Reported measurements

Ti (commercially pure, grade 2, 298 K) | lab-measured | Poisson's ratio 0.36
Er (P63/mmc, hcp) | lab-measured | Poisson's ratio 0.238
PbSe (polycrystal) | lab-measured | Poisson's ratio 0.27
Au (polycrystal, hard-drawn) | lab-measured | Poisson's ratio 0.42